Measured properties

Experiments find that Ba(Sn(OH)3)2 (for Sn) has a quadrupole splitting of 2.22 mm/s.

Experiments find that SnO (for Sn, 78 K) has a quadrupole splitting of 1.43 mm/s.

Experiment gives Li13Sn5 (both 2d sites, for Sn, 298 K) a quadrupole splitting of 0.58 mm/s.

Experiments find that Fe3B7O13Br (powder, boracite, site C, for Fe, 13.2 K) has a quadrupole splitting of 3.088 mm/s.

Experiment gives FeTe0.95 (powder, doublet II of two, for Fe, 298 K) a quadrupole splitting of 0.58 mm/s.

Experiment gives RuO2 (half e2qQ of the excited state, for Ru, 4.2 K) a quadrupole splitting of 0.5 mm/s.

Experiments find that (NH4)2FeF5(H2O) (powder, for Fe, 300 K) has a quadrupole splitting of 0.355 mm/s.

Experiment gives XeO3 (solid, 39.58 keV 129Xe resonance, for Xe, 4.2 K) a quadrupole splitting of 10.95 mm/s.

Experiments find that FeCl2(H2O)4 (for Fe, 298 K) has a quadrupole splitting of 2.984 mm/s.

Experiments find that KMg3AlSi3O10(OH)2 (phlogopite, Fe2+ substituent, trans octahedral site, for Fe, 298 K) has a quadrupole splitting of 2.2 mm/s.

Experiments find that K2Na5Fe15(PO4)12(OH)2 (arrojadite, Fe2+, M2 site, 16% area, natural mineral, for Fe, 298 K) has a quadrupole splitting of 3.08 mm/s.

Experiments find that FePS3 (C2/m, monoclinic, for Fe, 5 K) has a quadrupole splitting of 1.67 mm/s.

Experiments find that FeOOH (akaganéite (β), inner of two doublets, synthetic, halide-containing, for Fe, 298 K) has a quadrupole splitting of 0.55 mm/s.

Experiments find that Fe2F5(H2O)7 (Fe2+ in Fe(OH2)6 octahedra, for Fe, 76 K) has a quadrupole splitting of 3.527 mm/s.

Experiments find that Mg0.44Fe0.20Ca0.36SiO3 (augite, Fe2+ at M1 site, natural sample, for Fe, 77 K) has a quadrupole splitting of 2.92 mm/s.

Experiment gives Be3Al2Si6O18 (P6/mcc, powder, beryl (emerald), dilute Fe3+ impurity at Al site, natural Bahia emerald, for Fe, 298 K) a quadrupole splitting of 0.51 mm/s.